## Cu2CoSnS4 (I-42m, stannite, 300 K)
Experimental results
unit cell: a = 5.402 Å, c = 10.805 Å

## B6As (rhombohedral, hexagonal axes)
Experimental results
unit cell: a = 6.142 Å, c = 11.892 Å

## DyHg (Pm-3m, CsCl type, 298 K)
Experimental results
unit cell: a = 3.676 Å

## Tb5Fe2B6 (R-3m, 298 K)
Experimental results
unit cell: a = 5.41 Å, c = 23.07 Å

## KNiF3 (perovskite, cubic perovskite cell)
Experimental results
unit cell: a = 4.013 Å

## CaMg(UO2)(CO3)3(H2O)12 (swartzite)
Experimental results
unit cell: a = 11.12 Å, b = 14.72 Å, c = 6.47 Å

## TlTm3C (Pm-3m, cubic antiperovskite)
Experimental results
unit cell: a = 4.802 Å

## AlLi3As2 (orthorhombic)
Experimental results
unit cell: a = 11.87 Å, b = 11.98 Å, c = 12.11 Å

## LiSn (I41/amd, β)
Experimental results
unit cell: a = 4.387 Å, c = 25.511 Å

## CrSe (NiAs type)
Experimental results
unit cell: a = 3.69 Å

## CsIO3 (Pm-3m, cubic perovskite type (E21))
Experimental results
unit cell: a = 4.67 Å

## Co(OH)2 (P-3m1, CdI2 type (C6))
Experimental results
unit cell: a = 3.17 Å, c = 4.64 Å